formula & method & elastic constant C11 [GPa] \\
\hline
BaSO4 (barite, 298 K) & experiment & 88 \\
InSb (cubic, 298 K) & experiment & 67.2 \\
PbTe (303.2 K) & experiment & 107.95 \\
TiO2 (P42/mnm, rutile) & experiment & 270 \\
Ta (298 K) & experiment & 260.9 \\
Be (hexagonal) & experiment & 281 \\
Be (hcp) & experiment & 292.3 \\
Mg1.854Fe0.144SiO4 (olivine) & experiment & 323.7 \\
MgO & experiment & 294 \\
Zn (hexagonal, 77 K) & experiment & 176.77 \\
Sn (white tin, 288 K) & experiment & 75.29 \\
RbI (Fm-3m, NaCl structure, adiabatic, 4.2 K) & experiment & 32.1 \\
Au (adiabatic, 300 K) & experiment & 192.3 \\
Ir (298 K) & experiment & 599.47 \\
TaC & experiment & 550 \\
AlAs & experiment & 120 \\
GaSe (P-6m2, ε) & experiment & 94 \\
UPt3 (hexagonal) & experiment & 309.3 \\
Mg0.84Fe0.16SiO3 (orthorhombic) & experiment & 230 \\
Mo (Im-3m, bcc, 300 K) & experiment & 463 \\
MnO (Fm-3m, rocksalt, just above Neel temperature (about 117 K)) & experiment & 176.8 \\
NH4H2PO4 & experiment & 67.3 \\
Ni2SiO4 (spinel, 298 K) & experiment & 366 \\
TmTe (Fm-3m) & experiment & 102 \\